Measured properties

Experiment gives ZrSiO4 (I41/amd, zircon, longer 4 of 8 bonds, for Zr-O) a bond length of 2.267 Å.